Values from experiment

| compound | band gap [eV], measured |
|---|---|
| GeBi4Te7 (P-3m1, GeSb4Te7 type, trigonal, electrical resistivity) | 0.21 |
| CdS (P63mc, wurtzite, 300 K) | 2.53 |
| InP (Ru-modified photocathode) | 1.35 |
| Cu2EuGeSe4 (orthorhombic) | 1.74 |
| Sn7S2Br10 (hexagonal) | 2.56 |
| CdS (P63mc, wurtzite, direct, 0 K) | 2.56 |
| GaAs (1.6e+19 carriers per cm³, p-type, heavily doped, direct, 297 K) | 1.38 |
| Ag2SnTe3 (thermal gap, transport) | 0.08 |
| CuGaSe2 (film, solar cell absorber, spectral response cutoff) | 1.68 |
| PbTe (Fm-3m, rock-salt) | 0.3 |
| ZnS (one of several polytypes) | 3.8 |
| Pb0.9955Eu0.0045Se (interband magneto-optics, 1.7 K) | 0.19 |
| Cu2CdSnS4 (tetragonal) | 1.4 |
| NaTaO3 (perovskite) | 3.96 |
| PbTe (film, direct, epitaxial film strained by substrate, magnetoabsorption, 77 K) | 0.2 |
| Si (indirect, optical absorption, 4.2 K) | 1.16 |
| Pb0.9965Eu0.0035Se (film, liquid-helium temperature, from magneto-optical band parameters) | 0.18 |
| SiO2 (amorphous, film, approximate value, on Si-SiO2 structures, photoconductivity and internal photoemission) | 9.0 |
| Os2Si3 (direct, approximate) | 2.3 |
| C (Fd-3m, diamond, approximate, optical and electrical measurements agree) | 5.2 |
| GaSb (direct, 300 K) | 0.78 |
| SiC (3C, indirect) | 2.4 |
| Bi0.87Sb0.13 (thermal gap, from low-temperature resistance, resistance vs temperature) | 0.02 |
| PbTe (direct, at L point, 77 K) | 0.22 |